V2O5 (293 K) by measurement -> density 3.36 g/cm³
Th (Fm-3m, fcc, 298 K) by measurement -> density 11.724 g/cm³
La2GaN3 (calculated from X-ray cell, 167 K) by measurement -> density 6.97 g/cm³
Se (484 K) by measurement -> density 4.675 g/cm³
CaSi2 by measurement -> density 2.399 g/cm³
AlPO4 (berlinite, calculated from X-ray cell) by measurement -> density 2.618 g/cm³
Al2O3 (powder, reinforcement particulate) by measurement -> density 4 g/cm³
SnO2 (cassiterite) by measurement -> density 6.992 g/cm³
BaNi2Fe16O27 (W-type, X-ray density) by measurement -> density 5.32 g/cm³
ZnS (Ag-activated, small amount) by measurement -> density 4.1 g/cm³
MnSeO4(H2O) (C2/c, kieserite type) by measurement -> density 3.48 g/cm³
CaMg(CO3)2 (R-3, dolomite) by measurement -> density 2.9 g/cm³
Pb9As13S28 (liveingite, monoclinic) by measurement -> density 5.5 g/cm³
Ni3Si2 (Cmc21, orthorhombic, calculated from X-ray lattice constants) by measurement -> density 6.71 g/cm³
UO3 (powder, β) by measurement -> density 8.25 g/cm³
HgGa2Se4 (I-4) by measurement -> density 6.185 g/cm³
BaMnFe6O11 (R-3m, Y-type hexagonal ferrite) by measurement -> density 5.3 g/cm³
Cd (hexagonal, mean of pycnometric values) by measurement -> density 8.64 g/cm³
CI4 (cubic, 293 K) by measurement -> density 4.34 g/cm³
Ca5(PO4)3F (apatite, calculated from unit cell) by measurement -> density 3.2 g/cm³
CrBr2 (C2/m, monoclinic) by measurement -> density 4.356 g/cm³
CuCN (monoclinic) by measurement -> density 2.92 g/cm³
YPO4 (xenotime) by measurement -> density 4.27 g/cm³
CdO (Fm-3m, halite type) by measurement -> density 8.21 g/cm³
Ca(OH)2 (portlandite) by measurement -> density 2.242 g/cm³
Ta (298 K) by measurement -> density 16.68 g/cm³
Ho (298 K) by measurement -> density 8.65 g/cm³
Se (given as specific gravity) by measurement -> density 4.8 g/cm³
Na2Ca2Al6Si9O30(H2O)8 (mesolite, given as specific gravity) by measurement -> density 2.26 g/cm³
As2S3 (orpiment, from specific gravity of mineral) by measurement -> density 3.5 g/cm³
Hf2InC (211 MAX phase, theoretical density from lattice parameters) by measurement -> density 11.57 g/cm³
KZr2(PO4)3 (R-3c, kosnarite, calculated from X-ray cell) by measurement -> density 3.206 g/cm³